AgInTe2
Bandgap: 0.96 eV

Cu2Te
Bandgap: 1.04 eV